{"formula": "SnWO4 (powder, β (cubic), spikecubes, micrometre-sized, for W-O)", "source": "measured", "bond length [Å]": 1.78}